As measured, Ba (enthalpy of atomisation at 298 K, 298 K) is found to have a cohesive energy of 176 kJ/mol.

As measured, (NH4)2Cr2O7 (atomisation enthalpy at 298 K, 298.15 K) is found to have a cohesive energy of 7030 kJ/mol.

K (bcc, standard enthalpy of atomization, 298 K) was studied experimentally, and its cohesive energy equals 89 kJ/mol.

As measured, Y (enthalpy of atomization at 298.15 K, 298.15 K) is found to have a cohesive energy of 421 kJ/mol.